## Nb (293 K)
Lab-measured results
thermal conductivity: 54 W/(m K)

## Fe (100 K)
Lab-measured results
thermal conductivity: 134 W/(m K)

## TiC
Lab-measured results
thermal conductivity: 28 W/(m K)

## Au
Lab-measured results
thermal conductivity: 317 W/(m K)

## AsS (polycrystal, monoclinic, 298 K)
Lab-measured results
thermal conductivity: 0.2 W/(m K)

## Si (solid at the melting point, 1687 K)
Lab-measured results
thermal conductivity: 25 W/(m K)

## LaF3 (hexagonal, 300 K)
Lab-measured results
thermal conductivity: 5.1 W/(m K)

## Au
Lab-measured results
thermal conductivity: 298 W/(m K)

## CaF2 (at 0 or 20 C)
Lab-measured results
thermal conductivity: 10 W/(m K)

## SiC (ceramic, commercial sintered ceramic)
Lab-measured results
thermal conductivity: 100 W/(m K)

## Bi (298 K)
Lab-measured results
thermal conductivity: 8 W/(m K)

## TiO2 (P42/mnm, rutile, in the basal plane, 340 K)
Lab-measured results
thermal conductivity: 7.1 W/(m K)

## TiO2 (polycrystal, sample density 4.157 g/cm3, 600 K)
Lab-measured results
thermal conductivity: 5 W/(m K)

## U
Lab-measured results
thermal conductivity: 28 W/(m K)

## MgO (fcc, 373 K)
Lab-measured results
thermal conductivity: 36 W/(m K)

## U (polycrystal, alpha, 533 K)
Lab-measured results
thermal conductivity: 29 W/(m K)